Laboratory data

AgVO3 (α) | lab-measured | monoclinic angle β 100 °